Measured properties

formula & method & shear modulus [GPa] \\
\hline
Y3Al5O12 (Ia-3d, ceramic, garnet, Nd-doped, transparent ceramic) & experiment & 115.7 \\
Ag (polycrystal, 293 K) & experiment & 30.28 \\
Cu (0 K) & experiment & 49.8 \\
Cu0.706Zn0.294 (rolled brass, 70% Cu 30% Zn) & experiment & 40 \\